Values from experiment

[experimental] Fe3Mn (ordered alloy): magnetic order = antiferromagnetic
[experimental] Fe2O3 (γ (maghemite), 298 K): magnetic order = ferrimagnetic